When Al (Fm-3m, fcc, along [111]) is measured, the Young's modulus is 76.1 GPa.
When NaF is measured, the Young's modulus is 86.1 GPa.
When Mo2C (polycrystal, cph (L'3)) is measured, the Young's modulus is 533.48 GPa.
When Ru (approximate) is measured, the Young's modulus is 412 GPa.
When Fe0.512Ni0.488 (polycrystal, minimum over directions in textured polycrystal, 298 K) is measured, the Young's modulus is 78 GPa.
When BeO (ceramic) is measured, the Young's modulus is 399 GPa.
Researchers measured Al2O3 (ceramic, 99% alumina, sintered, not fully dense) and found that its Young's modulus is 345 GPa.
Researchers measured Zr (polycrystal, arc-melted sponge Zr, 298 K) and found that its Young's modulus is 87.9 GPa.